Laboratory data

When Sr2ScO3CoAs (P4/nmm, polycrystal, Sr2GaO3CuS type) is measured, the Curie temperature is 48 K.
Researchers measured Dy (ferromagnetic to helical transition) and found that its Curie temperature is 85 K.
When Sn0.95Fe0.05O2 (film, dilute doped oxide, ferromagnetism possibly from impurity phases) is measured, the Curie temperature is 610 K.
Researchers measured RhMnGe (C22 type) and found that its Curie temperature is 622 K.
Researchers measured Pr2Fe17 and found that its Curie temperature is 287 K.
Researchers measured Cr2Ge2Te6 (bulk, quasi-Curie temperature in 0.075 T field) and found that its Curie temperature is 61 K.
When LiTbF4 (I41/a, scheelite, dipolar Ising-like ferromagnet) is measured, the Curie temperature is 2.9 K.
When Dy0.1Er0.9Al2 (Fd-3m, cubic Laves (MgCu2 type)) is measured, the Curie temperature is 16 K.
When Ni50Mn35.5In14.5 (polycrystal, martensite, ribbon annealed 10 min at 1123 K) is measured, the Curie temperature is 210 K.
Researchers measured Fe90Zr10 (amorphous, approximate; spin-glass behaviour develops at lower temperature) and found that its Curie temperature is 220 K.
When La0.65Eu0.05Ba0.3MnO3 (polycrystal) is measured, the Curie temperature is 297 K.
When Cr2Ge2Te6 (without W overlayer) is measured, the Curie temperature is 65 K.
Researchers measured Fe2Mn2O7 (monoclinic) and found that its Curie temperature is 68 K.
Researchers measured Ni50Mn35In15 (film, austenite, austenite phase, 153 nm sputtered film on Si, 200 Oe) and found that its Curie temperature is 291 K.
When Sr2CrMoO6 (B-site ordered perovskite) is measured, the Curie temperature is 473 K.
When CoCr2O4 is measured, the Curie temperature is 93 K.
Researchers measured YFe11TiN0.8 and found that its Curie temperature is 742 K.
Researchers measured NdFe11TiN (I4/mmm, ThMn12 type) and found that its Curie temperature is 729 K.
Researchers measured Ni2MnGa0.60Fe0.40 and found that its Curie temperature is 414 K.
Researchers measured Ho0.5Pr0.5Al2 (in a field of 19 kOe) and found that its Curie temperature is 40 K.
Researchers measured Gd0.25Cu0.75 (amorphous) and found that its Curie temperature is 40 K.
When Sr2FeMoO6 (double perovskite) is measured, the Curie temperature is 421 K.
Researchers measured Er (P63/mmc, hcp, approximate) and found that its Curie temperature is 20 K.
When Er0.95Ho0.05Rh4B4 (polycrystal, reentrant transition, imperfect sample, lower than other reports) is measured, the Curie temperature is 0.57 K.